[lab-measured] La0.65Ca0.3K0.05MnO3 (polycrystal, orthorhombic perovskite, 298 K): unit cell = a = 5.45 Å, b = 5.46 Å, c = 7.74 Å
[lab-measured] FeZnVO4 (Fd-3m, spinel): unit cell = a = 8.42 Å
[lab-measured] HfNiH3 (CrB type, 298 K): unit cell = a = 3.49 Å, b = 10.41 Å, c = 4.3 Å
[lab-measured] C (β-graphite, rhombohedral): unit cell = a = 2.46 Å, c = 10.06 Å
[lab-measured] Rb2LiCoF6 (R-3m, 12L elpasolite, Cs2NaCrF6 type): unit cell = a = 5.86 Å, c = 28.55 Å
[lab-measured] Co2VGa (Heusler): unit cell = a = 5.78 Å
[lab-measured] WOBr4: unit cell = a = 8.96 Å, c = 3.93 Å
[lab-measured] Ca3Ga5: unit cell = a = 4.46 Å, b = 10.8 Å, c = 15.03 Å
[lab-measured] Rh(NH3)5Cl3: unit cell = a = 13.33 Å, b = 10.43 Å, c = 6.73 Å
[lab-measured] TlPb4Sb7As2S18 (boscardinite): unit cell = b = 8.66 Å
[lab-measured] Rh(H2PO4)2(H2O): unit cell = a = 7.29 Å, b = 13.56 Å, c = 7.22 Å
[lab-measured] InPbSb3Te4 (orthorhombic): unit cell = a = 7.76 Å, b = 6.41 Å, c = 3.6 Å
[lab-measured] Mn (I-43m, α, 298 K): unit cell = a = 8.9 Å
[lab-measured] Tb2SnS5 (orthorhombic, Sm2SnS5 type): unit cell = a = 11.15 Å, b = 7.75 Å, c = 3.87 Å
[lab-measured] Cs2ZnBr4: unit cell = a = 10.2 Å, b = 7.77 Å, c = 13.52 Å
[lab-measured] LiEu3O4: unit cell = a = 11.54 Å, b = 3.48 Å, c = 11.56 Å